Reported measurements

## SrFe2As2 (orthorhombic)
Experimental results
magnetic order: antiferromagnetic

## Fe2O3 (R-3c, hematite, slightly canted above -25 C)
Experimental results
magnetic order: antiferromagnetic

## SrLaFeO4 (I4/mmm, K2NiF4 type)
Experimental results
magnetic order: antiferromagnetic

## Ca3Mn2O7 (Cmc21, Ruddlesden-Popper, with weak ferromagnetic component along b)
Experimental results
magnetic order: antiferromagnetic

## Gd1.5Y1.5Fe5O12 (garnet)
Experimental results
magnetic order: ferrimagnetic

## TlBa2YCu2O7 (1212 structure, three-dimensional order, insulating)
Experimental results
magnetic order: antiferromagnetic

## Mn (γ' (tetragonal), quenched)
Experimental results
magnetic order: antiferromagnetic

## KFe11O17 (P63/mmc, β-alumina)
Experimental results
magnetic order: antiferromagnetic

## Ba0.66CuO2 (infinite-chain, edge-sharing CuO4)
Experimental results
magnetic order: antiferromagnetic

## MnBi (NiIn2 type, quenched high-temperature phase)
Experimental results
magnetic order: ferrimagnetic

## NdMn12 (I4/mmm, ThMn12 type)
Experimental results
magnetic order: antiferromagnetic

## Eu (0 K)
Experimental results
magnetic order: antiferromagnetic

## CsCoCl3(H2O)2 (canted spins, metamagnetic in applied field)
Experimental results
magnetic order: antiferromagnetic

## GdMnO3 (perovskite, weak parasitic ferromagnetism)
Experimental results
magnetic order: antiferromagnetic

## Sr2FeWO6
Experimental results
magnetic order: antiferromagnetic

## Fe2Hf0.86Ta0.14 (hexagonal Laves phase, below first-order transition at 255 K)
Experimental results
magnetic order: ferromagnetic